- W (at 1600 nm, bulk sample): extinction coefficient (experimental) 5.13
- Ca (at 563.18 nm): extinction coefficient (experimental) 2.1
- Zn (at 668 nm): extinction coefficient (experimental) 5.08
- Ga (film, at 640 nm, thin solid film): extinction coefficient (experimental) 2.0943
- Pu (at 546.1 nm, bulk): extinction coefficient (experimental) 3.61
- Cu (at 190.7 nm, 298 K): extinction coefficient (experimental) 1.37
- V (at 488 nm): extinction coefficient (experimental) 2.92
- Re (at 561 nm, bulk): extinction coefficient (experimental) 3.08
- Al (at 600 nm): extinction coefficient (experimental) 6.568
- Cr (film, at 1500 nm, indicative, varies with preparation): extinction coefficient (experimental) 4.784
- SiO2 (at 6300 nm, quartz, along c): extinction coefficient (experimental) 0.0038
- Ag (at 58.4 nm): extinction coefficient (experimental) 0.33
- As2Se3 (amorphous, film, at 632.8 nm, 250 nm film, deposited with 50 Hz vibration): extinction coefficient (experimental) 0.05887
- Zr (at 633 nm, in the basal plane): extinction coefficient (experimental) 3.42
- Ir (at 633 nm): extinction coefficient (experimental) 4.63
- ZnS (F-43m, at 125 nm, cubic): extinction coefficient (experimental) 1.36